{"formula": "HgF2 (298 K)", "source": "experimental", "formation enthalpy [kcal/mol]": -100}
{"formula": "PbI2 (298 K)", "source": "experimental", "formation enthalpy [kcal/mol]": -42}
{"formula": "CaPb (298 K)", "source": "experimental", "formation enthalpy [kcal/mol]": -29}
{"formula": "ThO2 (298 K)", "source": "experimental", "formation enthalpy [kcal/mol]": -293}
{"formula": "K3CrCl6", "source": "experimental", "formation enthalpy [kcal/mol]": -446}
{"formula": "NiSi (298 K)", "source": "experimental", "formation enthalpy [kcal/mol]": -21}
{"formula": "Cd3As2 (tetragonal, 298 K)", "source": "experimental", "formation enthalpy [kcal/mol]": -9.1}
{"formula": "ZrN (Fm-3m, NaCl type, 298 K)", "source": "experimental", "formation enthalpy [kcal/mol]": -87}
{"formula": "CaB4O7 (crystalline, 298 K)", "source": "experimental", "formation enthalpy [kcal/mol]": -798}
{"formula": "FeMoO4 (298 K)", "source": "experimental", "formation enthalpy [kcal/mol]": -255}
{"formula": "AgI", "source": "experimental", "formation enthalpy [kcal/mol]": -15}
{"formula": "Tl2Te (298 K)", "source": "experimental", "formation enthalpy [kcal/mol]": -19}
{"formula": "Co(IO3)2(H2O)2 (298 K)", "source": "experimental", "formation enthalpy [kcal/mol]": -265}
{"formula": "CaZn5 (hexagonal, 298 K)", "source": "experimental", "formation enthalpy [kcal/mol]": -33}
{"formula": "TiCl2 (298 K)", "source": "experimental", "formation enthalpy [kcal/mol]": -123}
{"formula": "CaO (cubic)", "source": "experimental", "formation enthalpy [kcal/mol]": -152}